## Sn24P19.3Br2I6 (cationic clathrate, total)
Experimental results
thermal conductivity: 0.5 W/(m K)

## Ni (Fm-3m, fcc, 293 K)
Experimental results
thermal conductivity: 91.7 W/(m K)

## Bi (purest, 83 K)
Experimental results
thermal conductivity: 25 W/(m K)

## Sr0.95La0.05Ti0.98Mn0.02O3 (300 K)
Experimental results
thermal conductivity: 3.9 W/(m K)

## Al6Si2O13 (ceramic, dense, fine-grained, typical value, 373 K)
Experimental results
thermal conductivity: 6.1 W/(m K)

## Ce
Experimental results
thermal conductivity: 10.88 W/(m K)

## C (Fd-3m, diamond, approximate)
Experimental results
thermal conductivity: 2000 W/(m K)

## Bi2S3 (polycrystal, 2.7e+19 carriers per cm³, n-type, doped with 0.5 mol% PbBr2, 298 K)
Experimental results
thermal conductivity: 0.953 W/(m K)

## Al6Si2O13 (mullite, 873 K)
Experimental results
thermal conductivity: 3.81 W/(m K)

## Mg2SiO4 (ceramic, forsterite, corrected to zero porosity, 373 K)
Experimental results
thermal conductivity: 5.376 W/(m K)

## Ga (orthorhombic, 293 K)
Experimental results
thermal conductivity: 33.6 W/(m K)

## SiC (4H, semi-insulating, in the basal plane, 600 K)
Experimental results
thermal conductivity: 150 W/(m K)

## BN (P63/mmc, hexagonal, pyrolytic BN, along c, 300 K)
Experimental results
thermal conductivity: 1.5 W/(m K)

## CrB2 (1300 K)
Experimental results
thermal conductivity: 34 W/(m K)

## Pb3Bi2S6 (total, n-type, 800 K)
Experimental results
thermal conductivity: 1 W/(m K)

## MgF2 (listed for 500 C comparison)
Experimental results
thermal conductivity: 5 W/(m K)